Laboratory data

Tl2Co(SO4)2(H2O)6 (at 589 nm, greatest principal value) by measurement -> refractive index 1.6
Be3Al2Si6O18 (at 589 nm, beryl, hydrothermal synthetic emerald, in the basal plane) by measurement -> refractive index 1.6
LiNbO3 (at 633 nm, trigonal, 5 mol% MgO-doped, along c) by measurement -> refractive index 2.2
Be2SiO4 (at 589 nm, phenakite, greatest principal value) by measurement -> refractive index 1.7
CdSe (at 1529.5 nm, in the basal plane, 298 K) by measurement -> refractive index 2.5
TlI (at 650 nm, 298 K) by measurement -> refractive index 2.7
ZrSiO4 (at 589 nm, zircon, white or blue gem, in the basal plane) by measurement -> refractive index 1.9
ScPO4(H2O)2 (at 589 nm, kolbeckite) by measurement -> refractive index 1.6